Reported measurements

[experimental] Fe (bcc, self-interstitial, for Fe): interstitial migration energy = 0.3 eV
[experimental] BaF2 (non-collinear interstitialcy mechanism, for F): interstitial migration energy = 0.76 eV
[experimental] SrF2 (from mobility, equal vacancy and interstitial mobility assumed, for F, 723 to 973 K): interstitial migration energy = 1 eV
[experimental] GaAs (n-type, electron-irradiated, approximate, from defect annealing, for As): interstitial migration energy = 0.51 eV
[experimental] Si (self-interstitial, for Si): interstitial migration energy = 0.49 eV
[experimental] PbF2 (Fm-3m, β, fluorite, 1000 ppm Na+ doped, for F): interstitial migration energy = 0.47 eV
[experimental] Ni (for H): interstitial migration energy = 0.4 eV
[experimental] Ni (fcc, self-interstitial, for Ni): interstitial migration energy = 0.15 eV
[experimental] CdTe (70 to 140 K annealing stage after irradiation, assignment to Te interstitial tentative, for Te): interstitial migration energy = 0.2 eV
[experimental] Ni (Fm-3m, fcc, for H): interstitial migration energy = 0.41 eV